Experimental results

Researchers measured Nb0.05Zr0.95 (polycrystal, for Zr, 1473 to 1773 K) and found that its activation energy of diffusion is 40.5 kcal/mol. When Fe0.9944Al0.0056 (for Fe, 973 to 1173 K) is measured, the activation energy of diffusion is 52 kcal/mol. Researchers measured Ti (Im-3m, polycrystal, β, for W, 1173 to 1523 K) and found that its activation energy of diffusion is 43.9 kcal/mol. Researchers measured PbS (doped 0.5 mol% Bi2S3, variable composition, for Pb, 773 to 1073 K) and found that its activation energy of diffusion is 28 kcal/mol. Researchers measured U (polycrystal, gamma, for Cr, 1070 to 1310 K) and found that its activation energy of diffusion is 24.46 kcal/mol. Researchers measured Ti (polycrystal, β, lower-energy term of two listed, for Fe, 1173 to 1873 K) and found that its activation energy of diffusion is 31.6 kcal/mol. When Ni (for D, 576 to 967 K) is measured, the activation energy of diffusion is 8.94 kcal/mol. When Zr (Im-3m, polycrystal, β, for Ta, 1173 to 1473 K) is measured, the activation energy of diffusion is 27 kcal/mol. When SiO2 (amorphous, fused silica, Herasil silica glass, homogeneous, for Na, 1073 to 1373 K) is measured, the activation energy of diffusion is 16.09 kcal/mol. When Al (for Cu) is measured, the activation energy of diffusion is 33.9 kcal/mol. When CoO (in 1 atm O2, for Co) is measured, the activation energy of diffusion is 34.5 kcal/mol. When Ni0.892Co0.108 (for Co, 1436 to 1666 K) is measured, the activation energy of diffusion is 63 kcal/mol. Researchers measured Zr (for Li, 1048 to 1123 K) and found that its activation energy of diffusion is 33.7 kcal/mol. When Nb0.1U0.9 (polycrystal, for U, 1223 to 1323 K) is measured, the activation energy of diffusion is 35.2 kcal/mol. Researchers measured Pd0.75Ag0.25 (for H) and found that its activation energy of diffusion is 7.12 kcal/mol. Researchers measured Ca2Mg0.5AlSi1.5O7 (melilite, anhydrous, gas exchange, for O) and found that its activation energy of diffusion is 33.5 kcal/mol.